Reported measurements

- (Mg0.84Fe0.16)2SiO4 (β, wadsleyite, octahedral Fe2+, 77% of area; quenched from 15.5 GPa, for Fe, 298 K): quadrupole splitting (experimental) 2.3 mm/s
- Fe2.83O4 (Fe2+ B site, magnetically split, for Fe, 77 K): quadrupole splitting (experimental) 1.5 mm/s
- AuBr (liquid helium temperature, for Au): quadrupole splitting (experimental) 4.2 mm/s
- CaFeSi2O6 (hedenbergite, Fe2+ at M1 site, for Fe, 298 K): quadrupole splitting (experimental) 2.2 mm/s
- FeTiO3 (ilmenite, natural mineral, minor phase in norite, for Fe, 298 K): quadrupole splitting (experimental) 0.73 mm/s
- Cu5FeS4 (bornite, for Fe, 80 K): quadrupole splitting (experimental) 0.2 mm/s
- Ca0.6Fe1.4Si2O6 (pyroxene, Fe2+ at M1, 3Ca neighbours, synthetic, for Fe, 298 K): quadrupole splitting (experimental) 2.1 mm/s
- FeNiAlO4 (spinel, for Fe, 534 K): quadrupole splitting (experimental) 0.53 mm/s
- Ca0.2Fe1.8Si2O6 (pyroxene, Fe2+ at M1, 2Fe1Ca neighbours, synthetic, for Fe, 298 K): quadrupole splitting (experimental) 2.3 mm/s
- Al5Fe2 (for Fe): quadrupole splitting (experimental) 0.46 mm/s
- LuFe2 (Fd-3m, C15, magnetically ordered state, sign negative in parentheses, for Fe, 295 K): quadrupole splitting (experimental) 0.33 mm/s
- Fe1.25Cr1.75O4 (Fd-3m, spinel, octahedral Fe3+, for Fe, 298 K): quadrupole splitting (experimental) 0.46 mm/s
- FeTe2 (for Te, 86 K): quadrupole splitting (experimental) 4.5 mm/s
- Ru(NH3)4(SO2)Cl2 (for Ru, 4.2 K): quadrupole splitting (experimental) 0.56 mm/s
- Fe0.93O (wüstite, component with 0.91 mm/s isomer shift, for Fe, 298 K): quadrupole splitting (experimental) 0.46 mm/s
- Fe0.91C0.09 (martensite, Fe with nn or nnn C (Fenn + Fennn), for Fe, 77 K): quadrupole splitting (experimental) 0.063 mm/s
- Fe1.5Cr1.5O4 (Fd-3m, spinel, tetrahedral Fe2+, for Fe, 298 K): quadrupole splitting (experimental) 0.32 mm/s
- CsSnCl3 (monoclinic, for Sn): quadrupole splitting (experimental) 0.9 mm/s
- FeBr2 (just above magnetic transition temperature, for Fe): quadrupole splitting (experimental) 0.86 mm/s
- Ca0.2Fe1.4Mg1.2Si3.5Al0.3O10(OH)2 (smectite, octahedral Fe3+, 30% of area, for Fe, 298 K): quadrupole splitting (experimental) 1.4 mm/s
- SnF4 (for Sn): quadrupole splitting (experimental) 1.8 mm/s
- Mg1.068Fe0.932SiO4 (olivine, for Fe): quadrupole splitting (experimental) 2.9 mm/s
- Fe2Si4O10(OH)2 (ferripyrophyllite, octahedral Fe3+, M2 site, for Fe, 298 K): quadrupole splitting (experimental) 0.28 mm/s
- Sn(SO3Cl)2 (for Sn, 77 K): quadrupole splitting (experimental) 0.97 mm/s